Values from experiment

In the laboratory, CuInSe2 (chalcopyrite, donor, for In on Cu antisite) shows a defect level below the conduction band of 20 meV. According to lab measurements, Si (donor, +/0, substitutional, for Bi) has a defect level below the conduction band of 70.6 meV. According to lab measurements, SiC (film, cubic, donor, isolated, on C site, for N) has a defect level below the conduction band of 54 meV. According to lab measurements, GaN (shallow donor, activation energy, depends on dopant concentration, for Si) has a defect level below the conduction band of 17 meV. In the laboratory, Si (donor, for Bi) shows a defect level below the conduction band of 70.47 meV. According to lab measurements, Si (donor, for Ti) has a defect level below the conduction band of 260 meV. In the laboratory, SiC (F-43m, 3C, donor, from sharp-line spectral energies, for N) shows a defect level below the conduction band of 54 meV. In the laboratory, CuInSe2 (film, doubly ionized donor, n-type film, Cu/In = 0.84, for In on Cu antisite) shows a defect level below the conduction band of 26 meV. In the laboratory, SiC (P63mc, 6H, donor, hexagonal site, activation energy of carrier concentration, room-temperature carrier density 2e18 cm-3, for N) shows a defect level below the conduction band of 83 meV. According to lab measurements, Si (donor, +/0, substitutional, for P) has a defect level below the conduction band of 45.3 meV. In the laboratory, Al0.15Ga0.85As (film, shallower oxygen-related electron trap, apparent emission activation energy, for O) shows a defect level below the conduction band of 300 meV. According to lab measurements, ZnO (shallow donor, hydrogen bound in an oxygen vacancy, for H) has a defect level below the conduction band of 47 meV.